Laboratory data

SrY2Se4 (Pnma, CaFe2O4 type) | measured | density 5 g/cm³
ZrFe4Si2 (P42/mnm) | measured | density 6.6 g/cm³
Pb5Sb4S11 (β, orthorhombic, calculated from X-ray cell) | measured | density 6.2 g/cm³
V2N | measured | density 6 g/cm³
Na16Mn25Al8(PO4)30 (manitobaite, monoclinic) | measured | density 3.6 g/cm³
Ti5Si3 (hexagonal, printed as specific gravity) | measured | density 4.3 g/cm³
TiS2 (C6) | measured | density 3.3 g/cm³
Pu (isotope Pu-239) | measured | density 20 g/cm³
BaIrO3 (C2/m, 5H, crystallographic density) | measured | density 9.1 g/cm³
Er3Fe5O12 (Ia-3d, garnet, theoretical density from lattice constant) | measured | density 6.9 g/cm³
PdF2 (P42/mnm) | measured | density 5.8 g/cm³
ZnFe2O4 (Fd-3m, spinel, X-ray density, synthetic) | measured | density 5.3 g/cm³
Na5Al3F14 (P4/mnc, chiolite) | measured | density 3 g/cm³
Cu2GeS3 | measured | density 4.4 g/cm³
W2C (P-3m1, Mo2C type) | measured | density 17 g/cm³
BaHgS2 (Pmc21) | measured | density 5.9 g/cm³
ReO2 (298 K) | measured | density 11 g/cm³
OsSi2 (Cmce, orthorhombic, X-ray density) | measured | density 9.7 g/cm³
Co (hexagonal) | measured | density 8.9 g/cm³
KSb4F13 (I-4) | measured | density 4.3 g/cm³
Ag0.82La3SnS7 (hexagonal, calculated from lattice parameters, 533 K) | measured | density 5 g/cm³
Cu2O (Pn-3m, cuprite, specific gravity of mineral) | measured | density 6 g/cm³
V3B2 (tetragonal, theoretical (X-ray) density) | measured | density 5.8 g/cm³
KAl2(AlSi3O10)(OH)2 (C2/c, muscovite, 298 K) | measured | density 2.8 g/cm³
In2Se3 | measured | density 5.7 g/cm³
Be (drawn metal fibre) | measured | density 1.8 g/cm³
Ca2Mg5Si8O22(OH)2 (tremolite) | measured | density 2.9 g/cm³
HfC (face-centred cubic) | measured | density 13 g/cm³
Ca3Al2(SiO4)3 (Ia-3d, garnet (grossular), pure synthetic) | measured | density 3.6 g/cm³
Na2(UO2)2(VO4)2(H2O)6 (strelkinite) | measured | density 4.2 g/cm³
SiO2 (low quartz (β-quartz in source's naming)) | measured | density 2.6 g/cm³
HgN2S(NH3) (orthorhombic, from X-ray cell) | measured | density 4.4 g/cm³